Researchers measured Fe3Sn2 (extrapolated to 0 K with Dyson T^5/2 fit) and found that its spin-wave stiffness is 231 meV Å².
When Fe75P15C10 (amorphous) is measured, the spin-wave stiffness is 150 meV Å².